Measured properties

Researchers measured Ca2Al2Si3O10(OH)2 (prehnite) and found that its birefringence is 0.021. When Al2SiO5 (P-1, at 589 nm, kyanite) is measured, the birefringence is 0.016. When K2SO4 is measured, the birefringence is 0.004. When Zn2SiO4 (rhombohedral) is measured, the birefringence is 0.02. Researchers measured MgCO3 (at 589 nm, magnesite) and found that its birefringence is 0.202. When Ba0.25Sr0.75Nb2O6 (at 632.8 nm, 298 K) is measured, the birefringence is 0.013. When Al2Be3Si6O18 (beryl, emerald, natural gem with Cr and V traces) is measured, the birefringence is 0.006. When MnBe(PO4)(OH) (at 589 nm, väyrynenite) is measured, the birefringence is 0.026. Researchers measured BaAl2Si2O8 (at 589 nm, celsian) and found that its birefringence is 0.01. Researchers measured BaB2O4 (R3c, at 546 nm, β) and found that its birefringence is 0.118. Researchers measured BaTiO3 (at 589 nm, tetragonal, 298 K) and found that its birefringence is 0.055. Researchers measured SrCO3 (Pnma, at 589 nm, strontianite) and found that its birefringence is 0.148. Researchers measured BaB2O4 (R3c, at 1064 nm, β) and found that its birefringence is 0.1127. Researchers measured Na4AlBeSi4O12Cl (at 589 nm, tugtupite) and found that its birefringence is 0.006. When LiAlSi2O6 (C2/c, spodumene) is measured, the birefringence is 0.015. Researchers measured CdGeAs2 (at 10600 nm) and found that its birefringence is 0.086. Researchers measured SiO2 (tridymite) and found that its birefringence is 0.002. When Cs2Co(SeO4)2(H2O)6 (at 589 nm, monoclinic Tutton's salt) is measured, the birefringence is 0.0099. When Al2O3 (at 200 nm, sapphire) is measured, the birefringence is 0.0111. Researchers measured KAlSi3O8 (at 589 nm, adularia) and found that its birefringence is 0.005. When Al2O3 (at 1053 nm, sapphire) is measured, the birefringence is 0.008. When LiFePO4 (at 589 nm, triphylite) is measured, the birefringence is 0.007. Researchers measured Tl2Ni(SO4)2(H2O)6 (at 589 nm, monoclinic Tutton's salt) and found that its birefringence is 0.02. Researchers measured CaCO3 (at 589 nm, calcite) and found that its birefringence is 0.18. When KAlSi3O8 (at 589 nm, sanidine) is measured, the birefringence is 0.007. Researchers measured H8Na6(MoO4)7(H2O)18 (at 589 nm) and found that its birefringence is 0.03. When Ag3AsS3 (at 589 nm, proustite) is measured, the birefringence is 0.295. When CaCO3 (R-3c, calcite, mean value) is measured, the birefringence is 0.164. Researchers measured KAl3Si3O10(OH)2 (at 589 nm, muscovite, maximum birefringence) and found that its birefringence is 0.038. When K2Ca2Mg(SO4)4(H2O)2 (at 589 nm, polyhalite) is measured, the birefringence is 0.02. When CaAl2Si2O7(OH)2(H2O) (at 589 nm, lawsonite) is measured, the birefringence is 0.02. Researchers measured CaMg(CO3)2 (at 589 nm, dolomite) and found that its birefringence is 0.176.